LiNbO3 (trigonal, Hill average of single-crystal constants, adiabatic, 298 K) by measurement -> shear modulus 66.86 GPa
Pb (minimum over crystal directions, 298 K) by measurement -> shear modulus 4.9 GPa
Ag (minimum over crystal directions, 298 K) by measurement -> shear modulus 19.3 GPa
CaSO4 (Cmcm, anhydrite) by measurement -> shear modulus 34 GPa
FeS2 (pyrite, isotropic mean value for mineral) by measurement -> shear modulus 125.8 GPa
Ta by measurement -> shear modulus 68.65 GPa
Ni76P24 (amorphous) by measurement -> shear modulus 35 GPa
GaAs by measurement -> shear modulus 48.7 GPa
Fe (Im-3m, α) by measurement -> shear modulus 80.4 GPa
Mg2SiO4 (polycrystal, wadsleyite (β), hydrous with 0.73 wt% H2O, finite strain fit, 298 K) by measurement -> shear modulus 101.6 GPa
Cr2O3 (R-3c, polycrystal, α-alumina structure, 300 K) by measurement -> shear modulus 130 GPa
Cr2AlC (ceramic) by measurement -> shear modulus 121 GPa